Kr (solid, triple point) by measurement -> heat of fusion 0.391 kcal/mol
Na2S2O3(H2O)5 by measurement -> heat of fusion 8.79 kcal/mol
ZrF4 (β) by measurement -> heat of fusion 15.35 kcal/mol
Au (Fm-3m, fcc) by measurement -> heat of fusion 2.955 kcal/mol
K2SO4 by measurement -> heat of fusion 8.1 kcal/mol
CdBr2 by measurement -> heat of fusion 7.97 kcal/mol
PrTl3 (Pm-3m, AuCu3 type) by measurement -> heat of fusion 20.92 kcal/mol
Cr5Si3 by measurement -> heat of fusion 64.24 kcal/mol
Xe (solid) by measurement -> heat of fusion 0.52 kcal/mol
LaPb3 (Pm-3m, AuCu3 type) by measurement -> heat of fusion 20.26 kcal/mol
Eu by measurement -> heat of fusion 2.202 kcal/mol
CoSi2 by measurement -> heat of fusion 23.9 kcal/mol